Experimental results

According to lab measurements, Ca6Al3(OH)18(SO4)1.5(H2O)16.5 (trigonal monosulphate, X-ray density, cooled crystal) has a density of 2 g/cm³.

In the laboratory, MnMgSi2O6 (P21/c, kanoite, calculated from X-ray cell, natural Mn1.02Mg0.88Fe0.10) shows a density of 3.6 g/cm³.

According to lab measurements, Tb (P63/mmc, α, close-packed hexagonal, 297 K) has a density of 8.2 g/cm³.

According to lab measurements, Al2PO4(OH)3 (augelite, calculated from X-ray cell) has a density of 2.7 g/cm³.

According to lab measurements, HgInSe2 (tetragonal) has a density of 7 g/cm³.

According to lab measurements, AlN (cph, from lattice parameter) has a density of 3.3 g/cm³.

In the laboratory, KIO3 (293 to 298 K) shows a density of 3.9 g/cm³.

In the laboratory, Pd0.603Ag0.397 shows a density of 12 g/cm³.

According to lab measurements, KY(MoO4)2 (Pbcn, orthorhombic, directly measured) has a density of 4.1 g/cm³.

According to lab measurements, Tl (293 K) has a density of 12 g/cm³.

According to lab measurements, KFe3AlSi3O10(OH)2 (annite, specific gravity) has a density of 3.2 g/cm³.

According to lab measurements, NaFe9(PO4)6(OH)10(H2O)5 (kidwellite, calculated from X-ray cell) has a density of 3.3 g/cm³.

In the laboratory, YBa2Cu3O6.67 (Pmmm) shows a density of 6.3 g/cm³.

According to lab measurements, KAl3Si3O10(OH)2 (muscovite, printed as specific gravity) has a density of 2.8 g/cm³.

According to lab measurements, Pb5Cu2(CO3)(SO4)3(OH)6 (caledonite) has a density of 5.8 g/cm³.

According to lab measurements, SrSO4 (Pnma, celestine) has a density of 4 g/cm³.